Measured properties

Sn was studied experimentally, and its linear thermal expansion coefficient equals 22.57 10⁻⁶/K. As measured, MoSi2 (ceramic, typical value) is found to have a linear thermal expansion coefficient of 8.5 10⁻⁶/K.